Reported measurements

According to lab measurements, CuAlS2 (A exciton (Gamma4), E parallel c, 10 K) has an exciton binding energy of 0.032 eV. According to lab measurements, CsF has an exciton binding energy of 0.5 eV. In the laboratory, CuGaS2 (I-42d, chalcopyrite, A exciton Rydberg from n = 2 and n = 3 lines, 10 K) shows an exciton binding energy of 0.0324 eV. According to lab measurements, Xe (solid, Γ(3/2) exciton series) has an exciton binding energy of 1 eV. In the laboratory, RbF (tightly bound (Frenkel) exciton) shows an exciton binding energy of 0.8 eV. According to lab measurements, ZnO has an exciton binding energy of 0.062 eV. In the laboratory, NaBr (n=1 Frenkel exciton) shows an exciton binding energy of 0.4 eV. In the laboratory, Kr (solid, Frenkel exciton ground state) shows an exciton binding energy of 1.5 eV. In the laboratory, MoS2 (monolayer, 2H, exfoliated on SiO2) shows an exciton binding energy of 0.31 eV. According to lab measurements, CuBr has an exciton binding energy of 0.108 eV. In the laboratory, RbF shows an exciton binding energy of 0.8 eV. According to lab measurements, SiO2 (α-quartz, approximate, absorption edge minus first exciton peak) has an exciton binding energy of 0.6 eV. In the laboratory, Xe (solid, n=1 Frenkel exciton) shows an exciton binding energy of 1 eV. According to lab measurements, Ar (solid, n=1 Frenkel exciton) has an exciton binding energy of 2.1 eV. In the laboratory, NaI (from Wannier series, n=1 and 2 lines) shows an exciton binding energy of 0.31 eV. According to lab measurements, LiF (fundamental F 2p valence exciton) has an exciton binding energy of 1.6 eV. According to lab measurements, CsF (n=1 Frenkel exciton) has an exciton binding energy of 0.5 eV. In the laboratory, CdCl2 shows an exciton binding energy of 0.5 eV. In the laboratory, NaF (n=1, hydrogenic series fit, 25 K) shows an exciton binding energy of 1.5 eV. In the laboratory, BN (P63/mmc, film, hexagonal, 298 K) shows an exciton binding energy of 0.73 eV.